Values from experiment

Q: What formation enthalpy has been measured for Ag2Cr2O7 (298 K)?
A: -1218 kJ/mol.